composition & method & elastic constant C12 [GPa] \\
\hline
MnF2 (P42/mnm, rutile, 300 K) & experiment & 80 \\
SiO2 (α, 298 K) & experiment & 6.7 \\
CsBr (Pm-3m, CsCl type, adiabatic, 298 K) & experiment & 8.1 \\
Ar (solid, 80 K) & experiment & 1.4 \\
Ag3AsS3 (R3c, proustite, 298 K) & experiment & 32 \\
KBr (298 K) & experiment & 5 \\
Nb & experiment & 139 \\
KH2PO4 & experiment & -5 \\
SrTiO3 (cubic, adiabatic, 298 K) & experiment & 103 \\
Al (77 K) & experiment & 63 \\
Fe (298 K) & experiment & 132 \\
TmZn (300 K) & experiment & 55 \\
BN (cubic (c-BN)) & experiment & 190 \\
C (Fd-3m, diamond, 149.3 K) & experiment & 125 \\
SrTiO3 (Pm-3m, cubic perovskite, 298 K) & experiment & 103 \\
KCl (Fm-3m, NaCl type, 298 K) & experiment & 7.1 \\
CsCl (293 K) & experiment & 9.2 \\
AgBr (cubic, 298 K) & experiment & 33 \\
W (cubic, 293 K) & experiment & 198 \\
CdS (greenockite) & experiment & 55 \\
Rb (80 K) & experiment & 2.4 \\
Au (cubic, adiabatic, 298 K) & experiment & 162 \\
Th (cubic, 298 K) & experiment & 51 \\
Si (300 K) & experiment & 65 \\